Values from experiment

Experiments find that Mg (polycrystal, as-extruded, textured, shear polarised along extrusion direction, 298 K) has a shear modulus of 17.07 GPa. Experiment gives KCl (polycrystal, cubic, polycrystal average from single-crystal data, 293 K) a shear modulus of 10 GPa. Experiment gives Sm0.20Y0.80S (Fm-3m, NaCl type, along [111]) a shear modulus of 55.95 GPa. Experiment gives Eu (Im-3m, bcc, 300 K) a shear modulus of 7.8 GPa. Experiment gives SiO2 (amorphous, vitreous silica, under 100 ppm water, 1273 K) a shear modulus of 34 GPa. Experiments find that NaAlSiO4 (nepheline, natural mineral, Southeast Tuva) has a shear modulus of 28.2 GPa. Experiments find that Mg2SiO4 (Pnma, forsterite (olivine), aggregate average from single-crystal data) has a shear modulus of 81.6 GPa. Experiments find that KCl (Fm-3m, rock salt, Hill average from single-crystal elastic constants, 298 K) has a shear modulus of 9.46 GPa.